Laboratory data

formula & method & unit cell \\
\hline
Ti2Pd (I4/mmm, MoSi2 type) & experiment & a = 3.095 Å \\
LaVO4 & experiment & a = 7.038 Å, b = 7.269 Å, c = 6.719 Å \\
GdI3 (R-3, powder, BiI3 type) & experiment & a = 7.551 Å, c = 20.85 Å \\
PbBi2Ta2O9 (tetragonal perovskite-type subcell) & experiment & a = 3.88 Å \\
FeCr2S4 (Fd-3m, spinel) & experiment & a = 9.998 Å \\
Li3HfS3 & experiment & b = 3.52 Å, c = 9.24 Å \\
Pu (alpha, simple monoclinic, 294 K) & experiment & a = 6.183 Å, b = 4.822 Å, c = 10.963 Å \\
GeI2 (P-3m1, CdI2 type) & experiment & a = 4.249 Å \\
YBa2Cu3O6.98 (orthorhombic I) & experiment & b = 3.883 Å \\
LiK(PO3)2 (α) & experiment & a = 13.74 Å, b = 13.776 Å, c = 11.832 Å \\
Al2Si2O5(OH)4 (dickite) & experiment & a = 5.15 Å, b = 8.94 Å, c = 14.736 Å \\
LuTc2 (P63/mmc, MgZn2 type (C14)) & experiment & a = 5.309 Å, c = 8.739 Å \\